{"formula": "Co2.61Fe0.39Sn2S2 (trigonal, hexagonal axes)", "source": "experimental", "unit cell": "a = 5.367 Å, c = 13.199 Å"}
{"formula": "YAlO3 (orthorhombic, metastable phase)", "source": "experimental", "unit cell": "a = 5.18 Å, b = 5.33 Å, c = 7.375 Å"}
{"formula": "(S5N5)(SeCl5)", "source": "experimental", "unit cell": "a = 11.252 Å, b = 12.075 Å, c = 9.987 Å"}
{"formula": "CsCdCeSe3 (orthorhombic, 153 K)", "source": "experimental", "unit cell": "a = 4.388 Å, b = 15.758 Å, c = 11.424 Å"}
{"formula": "TiSb (P63/mmc, NiAs type)", "source": "experimental", "unit cell": "a = 4.07 Å, c = 6.306 Å"}
{"formula": "AlF3", "source": "experimental", "unit cell": "a = 4.93 Å"}
{"formula": "NH4Al(SO4)2 (H3_2)", "source": "experimental", "unit cell": "a = 4.73 Å, c = 8.25 Å"}
{"formula": "Sb3As (paradocrasite)", "source": "experimental", "unit cell": "a = 7.252 Å, b = 4.172 Å, c = 4.431 Å"}
{"formula": "La3B2N4 (orthorhombic)", "source": "experimental", "unit cell": "c = 10.972 Å"}
{"formula": "HgBi2S4 (grumiplucite)", "source": "experimental", "unit cell": "c = 13.967 Å"}
{"formula": "Rb5.6C60 (Im-3, powder, bcc)", "source": "experimental", "unit cell": "a = 11.518 Å"}
{"formula": "Cu3VS4 (P-43m, cubic, primitive cell)", "source": "experimental", "unit cell": "a = 5.37 Å"}
{"formula": "Cu3Mg2Si (P63/mmc, MgZn2 type (C14))", "source": "experimental", "unit cell": "a = 5 Å, c = 7.87 Å"}
{"formula": "AgPb18SbTe20 (polycrystal, cubic)", "source": "experimental", "unit cell": "a = 6.46 Å"}
{"formula": "Ba8CoRh6O21 (Ba chain subsystem repeat only, not the full supercell)", "source": "experimental", "unit cell": "c = 4.54 Å"}
{"formula": "Ni10P3Sn (T1, Ni10P3Sn type)", "source": "experimental", "unit cell": "c = 9.622 Å"}
{"formula": "DyCo2B2 (I4/mmm, 298 K)", "source": "experimental", "unit cell": "a = 3.558 Å"}
{"formula": "LaSF (P4/nmm, powder, PbFCl type)", "source": "experimental", "unit cell": "c = 6.979 Å"}
{"formula": "UGa3 (Pm-3m, Cu3Au type)", "source": "experimental", "unit cell": "a = 4.247 Å"}
{"formula": "Mn3Ga (P63/mmc, film, D0_19, sputtered film on Ru (0001))", "source": "experimental", "unit cell": "a = 5.31 Å, c = 4.358 Å"}
{"formula": "Pb(Cd0.5W0.5)O3 (perovskite type, monoclinic)", "source": "experimental", "unit cell": "a = 4.15 Å, b = 4.101 Å, c = 4.15 Å"}
{"formula": "Al7.5Cu4Li (TB (CaF2 type))", "source": "experimental", "unit cell": "a = 5.83 Å"}
{"formula": "Cs2AmO2Cl4 (body-centred cubic)", "source": "experimental", "unit cell": "a = 15.1 Å"}
{"formula": "CuInTe2 (I-42d, chalcopyrite)", "source": "experimental", "unit cell": "a = 6.205 Å, c = 12.363 Å"}